Measured properties

As measured, Fe (for N, 1273 K) is found to have a diffusion coefficient of 1.4e-07 cm²/s.

As measured, Ge (self-diffusion, near the melting point, for Ge) is found to have a diffusion coefficient of 6e-12 cm²/s.

As measured, CdTe (fast component of two-part profile, Hg pressure 2 atm, for Hg, 673 K) is found to have a diffusion coefficient of 2.05e-13 cm²/s.

Cu0.9783Zn0.0217 (polycrystal, for Cu, 1167 K) was studied experimentally, and its diffusion coefficient equals 3.12e-10 cm²/s.

Pb (starting concentration 3 at% In, for In, 525 K) was studied experimentally, and its diffusion coefficient equals 3.5e-11 cm²/s.

As measured, Ag (self-diffusion, for Ag, 572.5 K) is found to have a diffusion coefficient of 1.14e-17 cm²/s.

PbSe (approximate value, for Ni, 973 K) was studied experimentally, and its diffusion coefficient equals 1e-10 cm²/s.

As measured, SiO2 (amorphous, film, for P, 1373 K) is found to have a diffusion coefficient of 2.9e-16 cm²/s.

As measured, HgTe (self-diffusion, for Hg, 683 K) is found to have a diffusion coefficient of 1e-12 cm²/s.

Sc (polycrystal, β, for Fe, 1755 K) was studied experimentally, and its diffusion coefficient equals 3.4e-05 cm²/s.

Fe0.1Ni0.9 (self-diffusion (tracer) coefficient in homogeneous alloy, for Fe, 1473 K) was studied experimentally, and its diffusion coefficient equals 2.6e-10 cm²/s.

As measured, Al2O3 (ruby, doped with 0.5 mass% Cr, for Cr, 1623 K) is found to have a diffusion coefficient of 6.94e-13 cm²/s.

As measured, InP (weakly dependent on Zn concentration, for Zn, 1073 K) is found to have a diffusion coefficient of 2e-08 cm²/s.

SrCl2 (Fm-3m, fluorite, from Chudley-Elliott jump-model fit to linewidths, for Cl, 1053 K) was studied experimentally, and its diffusion coefficient equals 9.32e-06 cm²/s.

As measured, Cu0.666Sb0.334 (polycrystal, γ, for Sb, 663 K) is found to have a diffusion coefficient of 2.7e-09 cm²/s.

Sn (I41/amd, β, for Cu, along a, 423 K) was studied experimentally, and its diffusion coefficient equals 1.99e-07 cm²/s.

SiC (effective, slow branch, for O, 2073 K) was studied experimentally, and its diffusion coefficient equals 1.5e-16 cm²/s.

LiNbO3 (for Cu, 1273 K) was studied experimentally, and its diffusion coefficient equals 1e-08 cm²/s.

Li4Ti5O12 (sol-gel sample, for Li) was studied experimentally, and its diffusion coefficient equals 3e-12 cm²/s.

Zn0.181Cd0.044Ag0.775 (fcc, main ternary interdiffusion coefficient, Ag solvent-fixed frame, for Cd, 873 K) was studied experimentally, and its diffusion coefficient equals 2.1e-10 cm²/s.

Si (for C, 1429 K) was studied experimentally, and its diffusion coefficient equals 1e-10 cm²/s.

Ti0.91Cr0.09 (β, intrinsic diffusion, for Ti, 1258 K) was studied experimentally, and its diffusion coefficient equals 2.8e-09 cm²/s.

As measured, Si (for B, along [111], 1323 K) is found to have a diffusion coefficient of 5e-14 cm²/s.

LiAl0.25Mn1.75O4 (spinel, chemical diffusion, partly delithiated electrode at 4.05 V, for Li) was studied experimentally, and its diffusion coefficient equals 8e-12 cm²/s.

As measured, Ag0.9792Zn0.0208 (for Ag, 1153 K) is found to have a diffusion coefficient of 2.18e-09 cm²/s.

As measured, Co1.19Fe1.81O4 (self-diffusion, depends on oxygen pressure, for Fe, 1403 K) is found to have a diffusion coefficient of 2.2e-11 cm²/s.

As measured, MnO (oxygen partial pressure 1e-16 atm, for Mn, 1273 K) is found to have a diffusion coefficient of 1e-10 cm²/s.

As measured, Ag (chemical diffusion, 15.49 at.% Zn alloy, for Zn, 1023 K) is found to have a diffusion coefficient of 7e-09 cm²/s.

As measured, CeO2 (film, chemical diffusion coefficient, electrochemical insertion from propylene carbonate, for Li) is found to have a diffusion coefficient of 5.2e-13 cm²/s.

AgBr (interdiffusion, about 5 mol% concentration difference, for Na, 573 K) was studied experimentally, and its diffusion coefficient equals 2.3e-09 cm²/s.

Ni (polycrystal, undeformed, through the grain (volume), for Sn, 1073 K) was studied experimentally, and its diffusion coefficient equals 5.2e-13 cm²/s.

As measured, CoSi2 (polycrystal, volume diffusion, bulk sample with grains over 1 mm, for B, 723 K) is found to have a diffusion coefficient of 6e-17 cm²/s.